Experimental results

Experiment gives Nd3B3N6 (trigonal) a unit cell of c = 6.942 Å. Experiment gives SnNbS3 (orthorhombic) a unit cell of a = 22.86 Å. Experiments find that BiTeI has a unit cell of a = 4.31 Å, c = 6.83 Å. Experiment gives Cu2S (chalcocite (monoclinic, pseudo-orthorhombic)) a unit cell of a = 11.82 Å, b = 27.05 Å, c = 13.43 Å.